compound	refractive index (measured)
C (Fd-3m, at 1030 nm, diamond)	2.39
Be2SiO4 (at 589 nm, phenacite, single value listed)	1.65
Rb2Cd(SO4)2(H2O)6 (at 434 nm, greatest principal value)	1.5061
UO2SO3(H2O)3 (at 589 nm, greatest principal value)	1.69
Ba(OH)2(H2O)8 (at 589 nm, least principal value)	1.471
HgO (Pnma, at 589 nm, montroydite, least principal value)	2.37
Mg6Al2(CO3)(OH)16(H2O)4 (at 589 nm, hydrotalcite-2H, along c)	1.51
Si3N4 (amorphous, film, at 193 nm)	2.65
MgF2 (P42/mnm, at 589 nm, sellaite, greatest principal value)	1.39
KCNS (at 589 nm, middle principal value, 298 K)	1.66
Y3Al5O12 (cubic)	1.82
Zn2Mn4O8(H2O) (at 589 nm, hydrohetaerolite, along c)	2.1
Y2O3 (film, at 550 nm, indicative, varies with preparation)	1.788
NaAlGe3O8 (at 589 nm, feldspar, greatest principal value)	1.619
Fe (at 668 nm, 298 K)	3.57
BaAl2O4(H2O)2 (at 589 nm, least principal value)	1.61
Al7(BO3)(SiO4)3O3 (at 589 nm, dumortierite, middle principal value)	1.686
BaO (Fm-3m, at 589 nm, halite type)	1.958
Au (at 700 nm, fcc)	0.131
Ge (mid-range infrared, rounded)	4
Si (infrared transmission band)	3.4
Ca2Fe(CN)6(H2O)12 (at 589 nm, greatest principal value)	1.5961
CdS (at 512 nm, along c, 298 K)	2.751
KAl2(AlSi3O10)(OH)2 (at 693.5 nm, muscovite, slow ray, 48.68 um thick sheet)	1.596
Al6Si2O13 (Pbam, at 589 nm, mullite, least principal value)	1.638
ZnSe (at 620 nm, CVD material, 298 K)	2.5994
Mn3B7O13Cl (at 589 nm, chambersite, greatest principal value)	1.744
Ge (at 2554 nm, 275 K)	4.0566
TiO2 (at 589 nm, anatase, least principal value)	2.488
Mn (at 187.8 nm)	1.48
GaAs (F-43m, zincblende, wavelength between 540 and 590 nm)	4.025
Yb0.08Y0.92Al3(BO3)4 (at 589.6 nm, 8 at.% Yb on Y site, in the basal plane)	1.7746